Laboratory data

Task: give the experimental result for KAl(HP3O10) (monoclinic).
Answer: monoclinic angle β 121 °

Task: give the experimental result for Cu2SiTe3 (monoclinic).
Answer: monoclinic angle β 99 °

Task: give the experimental result for Nd0.05Gd0.95Ca4O(BO3)3.
Answer: monoclinic angle β 101 °

Q: What monoclinic angle β has been measured for Li0.89PbVS3 (lithium-intercalated PbVS3, monoclinic)?
A: 99 °.

Q: What monoclinic angle β has been measured for MgWO4 (monoclinic)?
A: 90 °.

Task: give the experimental result for CrNH4HP3O10 (β).
Answer: monoclinic angle β 112 °

Task: give the experimental result for TbAl3(BO3)4 (monoclinic C2/c).
Answer: monoclinic angle β 103 °

Task: give the experimental result for Li0.16PbTiS3 (lithium-intercalated PbTiS3, monoclinic).
Answer: monoclinic angle β 98 °

Q: What monoclinic angle β has been measured for Zr(HPO4)0.85(HPO3)1.15(H2O)0.5 (powder)?
A: 116 °.

Task: give the experimental result for Ag3Pb2Sb3S8 (diaphorite, monoclinic).
Answer: monoclinic angle β 116 °

Task: give the experimental result for Nd2Co3Ge5 (Lu2Co3Si5 type).
Answer: monoclinic angle β 91 °

Q: What monoclinic angle β has been measured for FeO(OH) (akaganeite (β), I2/m setting; mineral may contain Cl)?
A: 90 °.

Task: give the experimental result for Ca1.54Mn1.46Fe(PO4)3 (alluaudite, 293 K).
Answer: monoclinic angle β 116 °

Q: What monoclinic angle β has been measured for Tl2Sn2S5 (monoclinic)?
A: 109 °.

Task: give the experimental result for LiNb3O8 (P21/c setting).
Answer: monoclinic angle β 107 °

Task: give the experimental result for TlSb5S8 (parapierrotite, synthetic).
Answer: monoclinic angle β 92 °

Task: give the experimental result for Ca3SiO5 (alite M).
Answer: monoclinic angle β 116 °

Q: What monoclinic angle β has been measured for Zn3(VO4)2 (β)?
A: 116 °.

Q: What monoclinic angle β has been measured for Fe5Mn5C4 (Mn5C2 type)?
A: 98 °.

Task: give the experimental result for Pt3Ge (monoclinic).
Answer: monoclinic angle β 135 °

Q: What monoclinic angle β has been measured for Na3Mg4AlSi8O22(OH)2 (eckermannite, synthetic)?
A: 103 °.

Task: give the experimental result for SiO2 (coesite, 298 K).
Answer: monoclinic angle β 120 °

Task: give the experimental result for In(CN)3 (monoclinic).
Answer: monoclinic angle β 117 °

Task: give the experimental result for BaAl2Si2O8 (celsian).
Answer: monoclinic angle β 115 °

Q: What monoclinic angle β has been measured for MgYSi2O5N (pyroxene)?
A: 106 °.

Q: What monoclinic angle β has been measured for Se (α-Se (red, monoclinic), monoclinic angle, printed as gamma)?
A: 91 °.

Q: What monoclinic angle β has been measured for NdPO4 (monazite)?
A: 104 °.

Task: give the experimental result for Ca2Al1.5Fe1.5(SiO4)3OH (epidote, 298 K).
Answer: monoclinic angle β 115 °

Task: give the experimental result for In4Ni7 (low-temperature, mP22).
Answer: monoclinic angle β 90 °

Task: give the experimental result for F2 (α-F2, monoclinic, solidified gas).
Answer: monoclinic angle β 103 °

Task: give the experimental result for CsEu(NH2)3 (distorted perovskite).
Answer: monoclinic angle β 106 °

Q: What monoclinic angle β has been measured for Pd13In5.25Sb3.75 (τ2, monoclinic)?
A: 124 °.